Experimental results

formula, source, isomer shift [mm/s]
"Fe4(OH)8Cl (green rust GR1, Fe(II) doublet D2, vs alpha-Fe at ambient, for Fe, 78 K)", measured, 1.25
"Zr3Fe (metastable, unknown structure, relative to α-Fe; site FeII, for Fe, 298 K)", measured, -0.105